Experimental results

TbOs1.5Sn2.6 (Pr3Rh4Sn13 type, cP40) by measurement -> superconducting temperature 1.4 K
BaPb0.75Bi0.25O3 (2.4e+21 carriers per cm³, perovskite) by measurement -> superconducting temperature 11 K
Ba0.6K0.4BiO3 (x about 0.4) by measurement -> superconducting temperature 30 K
Nb3Si (Pm-3n, A15, rapidly quenched) by measurement -> superconducting temperature 4.4 K
TiN (Fm-3m, rock-salt (B1)) by measurement -> superconducting temperature 5.6 K
TlBa2Ca3Cu4O11 by measurement -> superconducting temperature 120 K
NiBi by measurement -> superconducting temperature 4.2 K
IrNb3 by measurement -> superconducting temperature 1.9 K
Rh3Y7 (hP20 (Fe3Th7 type)) by measurement -> superconducting temperature 0.32 K
GeZr3 (tP32 (Ti3P type)) by measurement -> superconducting temperature 0.4 K
Tl2Ba2Ca2Cu3O10 (zero-resistance temperature, oxygen content nominal) by measurement -> superconducting temperature 125 K
Nb3Ge (amorphous, approximate) by measurement -> superconducting temperature 1.4 K